In the laboratory, Ni (above the Curie point, best fit to collected data, for H) shows a diffusion prefactor D0 of 0.00687 cm²/s.

According to lab measurements, Au (for Au) has a diffusion prefactor D0 of 0.2 cm²/s.